| composition | Young's modulus [GPa], experimental |
|---|---|
| SiC (ceramic, engineering ceramic, approximate) | 410 |
| Ti (α, hcp) | 106 |
| Pd (Fm-3m, fcc, 298 K) | 112 |
| BeO (ceramic, variable material, about 175 lb/ft3 density, 811 K) | 255 |
| Dy (hexagonal, 298 K) | 63 |
| Al2O3 (R-3c, polycrystal, α, continuous fibre, >99 wt% Al2O3) | 380 |
| C (diamond) | 1140 |
| BaF2 (Fm-3m) | 66 |
| Cu0.805Zn0.195 (polycrystal, 80 Cu, 20 Zn by weight, grain size 0.050 mm) | 117 |
| Al2O3 (polycrystal, 298 K) | 373 |
| Cu (polycrystal, commercial-purity wrought copper (Cu-ETP/Cu-FRHC), 293 K) | 130 |
| TiN (film, filtered arc coating, 16.9 nm grains, (111) preferred orientation) | 376 |
| B | 441 |
| Al (99.4+% purity, 293 K) | 69 |
| SiC (ceramic, 293 K) | 350 |
| Th | 72 |